Task: give the experimental result for MgGeO3 (R-3, ilmenite).
Answer: unit cell a = 4.94 Å, c = 13.76 Å